Reported measurements

## Mo2O5 (3d5/2, approximate, referenced to C 1s = 284.6 eV, for Mo)
Experimental results
core-level binding energy: 231.7 eV

## H8ThMo12O42 (3d3/2, C 1s = 285 eV reference, hydration state undefined in vacuum, for Mo)
Experimental results
core-level binding energy: 236.6 eV

## YbTaO4 (4f, ionization energy from vacuum level, lower-energy peak, for Ta)
Experimental results
core-level binding energy: 34.6 eV

## CaCO3 (powder, 2p3/2, for Ca)
Experimental results
core-level binding energy: 347.5 eV

## CaSO4 (2p3/2, for Ca)
Experimental results
core-level binding energy: 348 eV

## Si (Si 2p, for Si)
Experimental results
core-level binding energy: 99.45 eV

## Sr (M2 (3p1/2), for Sr)
Experimental results
core-level binding energy: 280 eV

## CeO2 (film, 1s, film on Si, near surface, for O)
Experimental results
core-level binding energy: 530.5 eV

## Sc (2s, for Sc)
Experimental results
core-level binding energy: 500 eV

## K2Ni(CN)4 (2p3/2, for Ni)
Experimental results
core-level binding energy: 855 eV

## Fe0.35Co0.35Ge0.30 (amorphous, film, 2p1/2, Fe0 component, for Fe)
Experimental results
core-level binding energy: 720.4 eV

## Cu3Mo2O9 (2p3/2, for Cu)
Experimental results
core-level binding energy: 934.1 eV

## Pd0.138Ag0.862 (3d5/2, for Ag)
Experimental results
core-level binding energy: 367.8 eV

## Mn (2s, for Mn)
Experimental results
core-level binding energy: 769 eV

## UO2 (Fm-3m, fluorite, 4f5/2, charging and energy reference uncertain, for U)
Experimental results
core-level binding energy: 391.5 eV

## Al (1s, for Al)
Experimental results
core-level binding energy: 1559.6 eV

## KI (2p3/2, for K)
Experimental results
core-level binding energy: 294 eV

## Mo (N1 edge (4s), for Mo)
Experimental results
core-level binding energy: 63.2 eV

## Rb (M4, for Rb)
Experimental results
core-level binding energy: 112 eV

## YBa2Cu3O6.05 (tetragonal, 5s, relative to Fermi level, for Ba)
Experimental results
core-level binding energy: 29.8 eV

## TiSi2 (Si 2p, for Si)
Experimental results
core-level binding energy: 98.8 eV

## PdO (1s, for O)
Experimental results
core-level binding energy: 530.1 eV

## Mg3V2O8 (powder, Mg 2s, for Mg)
Experimental results
core-level binding energy: 89.5 eV

## Au (4f7/2, spectrometer calibration value, for Au)
Experimental results
core-level binding energy: 83.8 eV